- Re (800 K): linear thermal expansion coefficient (experimental) 6.8 10⁻⁶/K
- Pu (Im-3m, ε, mean over phase range, on cooling): linear thermal expansion coefficient (experimental) 27 10⁻⁶/K
- Al4SiO8 (orthorhombic, along c, 573 to 1173 K): linear thermal expansion coefficient (experimental) 6.1 10⁻⁶/K
- Hg (R-3m, A10, along c, 153 K): linear thermal expansion coefficient (experimental) 49.6 10⁻⁶/K
- NaBr (Fm-3m, NaCl type): linear thermal expansion coefficient (experimental) 43 10⁻⁶/K
- GaAs (F-43m, sphalerite, mean linear coefficient, alpha_1000): linear thermal expansion coefficient (experimental) 6.7 10⁻⁶/K
- GaN (hexagonal): linear thermal expansion coefficient (experimental) 5.59 10⁻⁶/K
- BaTiO3 (ceramic, doped PTC ceramic): linear thermal expansion coefficient (experimental) 12 10⁻⁶/K
- ZnO (tetrapod whisker): linear thermal expansion coefficient (experimental) 4 10⁻⁶/K
- Mg0.26Fe1.74SiO4 (olivine, natural sample, along a, 293 to 873 K): linear thermal expansion coefficient (experimental) 9.3 10⁻⁶/K
- Fe3Si (493 to 1143 K): linear thermal expansion coefficient (experimental) 14.4 10⁻⁶/K
- TaC0.85 (298 to 1273 K): linear thermal expansion coefficient (experimental) 6.5 10⁻⁶/K
- FeBO3 (R-3c, powder, calcite type, in the basal plane, 673 to 873 K): linear thermal expansion coefficient (experimental) 8.0995 10⁻⁶/K
- SrB6 (Pm-3m, CaB6 type, mean coefficient): linear thermal expansion coefficient (experimental) 6.7 10⁻⁶/K
- Zr (in the basal plane, 600 K): linear thermal expansion coefficient (experimental) 5.2 10⁻⁶/K
- Nb (Im-3m, bcc (A2)): linear thermal expansion coefficient (experimental) 7.06 10⁻⁶/K
- LaAlO3 (rhombohedral perovskite, approximate value): linear thermal expansion coefficient (experimental) 10 10⁻⁶/K
- Sc (along c, 100 K): linear thermal expansion coefficient (experimental) 15 10⁻⁶/K
- Ca (α, 78 to 90 K): linear thermal expansion coefficient (experimental) 15.32 10⁻⁶/K
- Ni (273 to 1173 K): linear thermal expansion coefficient (experimental) 16.44 10⁻⁶/K
- Cu (mean from room temperature to an upper limit between 100 and 390 C): linear thermal expansion coefficient (experimental) 18 10⁻⁶/K
- UO2: linear thermal expansion coefficient (experimental) 11.2 10⁻⁶/K
- SiO2 (quartz, along c, 273 to 573 K): linear thermal expansion coefficient (experimental) 9.6 10⁻⁶/K
- BaB2O4 (R3c, β, in the basal plane): linear thermal expansion coefficient (experimental) 4 10⁻⁶/K
- Al2O3 (ceramic, 99 wt% Al2O3, 298 to 573 K): linear thermal expansion coefficient (experimental) 6.8 10⁻⁶/K
- Pu (γ): linear thermal expansion coefficient (experimental) 35 10⁻⁶/K
- Ti3O (293 to 373 K): linear thermal expansion coefficient (experimental) 3.3 10⁻⁶/K
- Ni (800 K): linear thermal expansion coefficient (experimental) 15.9 10⁻⁶/K
- Cu (700 K): linear thermal expansion coefficient (experimental) 19.5 10⁻⁶/K
- Re (P63/mmc, hcp (A3), in the basal plane, 293 to 773 K): linear thermal expansion coefficient (experimental) 6.7 10⁻⁶/K
- UO2 (mean over a temperature range): linear thermal expansion coefficient (experimental) 10 10⁻⁶/K
- TiC (Fm-3m, NaCl type, 298 to 1273 K): linear thermal expansion coefficient (experimental) 7.8 10⁻⁶/K